Values from experiment

TiB2 (approximate) | measured | melting point 3200 °C
Au2Mg5 (incongruent (peritectic)) | measured | melting point 796 °C
CoTi (Pm-3m, CsCl type) | measured | melting point 1350 °C
Mn2SiO4 (olivine) | measured | melting point 1345 °C
Co3Si (incongruent (peritectic)) | measured | melting point 1212 °C
Ga (Cmcm, γ) | measured | melting point -35.6 °C
KNO3 (β) | measured | melting point 334.5 °C
SiBr2ClF | measured | melting point -99.3 °C
LiGaGe2S6 (orthorhombic) | measured | melting point 663 °C
Pd0.9Pt0.083Au0.017 | measured | melting point 1580 °C
HBO2 (cubic) | measured | melting point 236 °C
ZrBe13 | measured | melting point 1930 °C